- Pd (face-centered cubic): melting point (lab-measured) 1554 °C
- TiCl4: melting point (lab-measured) -23.4 °C
- TiO2 (midpoint of a reported range): melting point (lab-measured) 1840 °C
- P8N8F16: melting point (lab-measured) -16 °C
- Gd3Ga5O12 (cubic): melting point (lab-measured) 1800 °C
- Y4Si2O7N2 (monoclinic J-phase, cuspidine type, approximate): melting point (lab-measured) 2000 °C
- AsS (realgar): melting point (lab-measured) 310 °C
- TaN (ε, hexagonal): melting point (lab-measured) 2800 °C
- Rb3Cd2Cl7 (incongruent): melting point (lab-measured) 453 °C
- SeBr2O: melting point (lab-measured) 46.1 °C
- PbMoO4 (I41/a, wulfenite): melting point (lab-measured) 1065 °C
- KFe(SO4)2(H2O)12 (cubic): melting point (lab-measured) 33 °C
- Li2ZrF6: melting point (lab-measured) 596 °C
- S (yellow): melting point (lab-measured) 112.8 °C
- PdP2 (congruent): melting point (lab-measured) 1150 °C
- Pt0.442Rh0.558: melting point (lab-measured) 1940 °C
- Ca3Al2O6 (cubic, decomposes to Ca12Al14O33): melting point (lab-measured) 1539 °C
- SiC (hexagonal): melting point (lab-measured) 2830 °C
- ClCN: melting point (lab-measured) -6.5 °C
- K2CrO4 (hexagonal): melting point (lab-measured) 984 °C
- Co3V (hexagonal order lost above 1070 C): melting point (lab-measured) 1400 °C
- VC (fcc): melting point (lab-measured) 2650 °C
- Na2Ge2O5: melting point (lab-measured) 799 °C
- Na4P2O7 (I): melting point (lab-measured) 985 °C
- Zn2SiO4 (R-3, willemite): melting point (lab-measured) 1510 °C
- CrAl4: melting point (lab-measured) 1010 °C
- KH3(SeO3)2 (approximate): melting point (lab-measured) 70 °C
- Sn (freezing point, IPTS-68 scale): melting point (lab-measured) 231.97 °C
- YN (cubic): melting point (lab-measured) 2671 °C
- InSbS3 (incongruent): melting point (lab-measured) 630 °C
- SiO2 (quartz): melting point (lab-measured) 1477 °C
- Ba: melting point (lab-measured) 725 °C